Laboratory data

Experiments find that ZnSb (polycrystal, 1.3e+18 carriers per cm³) has a thermal conductivity of 1.3 W/(m K). Experiment gives Th (300 K) a thermal conductivity of 49.1 W/(m K). Experiments find that Co (solid at melting point, 1766 K) has a thermal conductivity of 45 W/(m K). Experiments find that Mg2Al4Si5O18 (ceramic, cordierite) has a thermal conductivity of 3.12 W/(m K). Experiments find that Ta (bcc, room temperature or 0-100 C mean) has a thermal conductivity of 55.2 W/(m K). Experiments find that Ag has a thermal conductivity of 423 W/(m K). Experiment gives Ni (at either 0 C or 20 C, 273 to 293 K) a thermal conductivity of 83.7 W/(m K). Experiment gives Si3N4 (ceramic, sintered) a thermal conductivity of 22 W/(m K). Experiments find that Al (293 K) has a thermal conductivity of 229 W/(m K). Experiments find that UO2 (Fm-3m, CaF2 type, 298 K) has a thermal conductivity of 10 W/(m K). Experiments find that Ga2O3 (β, along [100]) has a thermal conductivity of 13.6 W/(m K). Experiment gives GaAs (200 K) a thermal conductivity of 80 W/(m K). Experiment gives Ti2AlC (lattice part, Wiedemann-Franz electronic part subtracted, 298 K) a thermal conductivity of 26 W/(m K). Experiments find that SiO2 (α-quartz, unirradiated, 10 K) has a thermal conductivity of 1000 W/(m K). Experiments find that Ta (293 K) has a thermal conductivity of 53.66 W/(m K). Experiments find that Y3Al5O12 (YAG) has a thermal conductivity of 12 W/(m K).